Experimental results

| formula | melting point [K], measured |
|---|---|
| N2 (solid) | 63.17 |
| PaCl5 | 579.15 |